Laboratory data

## Pb0.94Sr0.06Ti0.47Zr0.53O3 (ceramic, poled, constant stress (free), along a)
Lab-measured results
static permittivity: 1475

## BaTiO3 (clamped, along a)
Lab-measured results
static permittivity: 2400

## BeO (ceramic, 99.5% BeO, at 10 GHz)
Lab-measured results
static permittivity: 6.6

## ZnTe (low frequency)
Lab-measured results
static permittivity: 10.1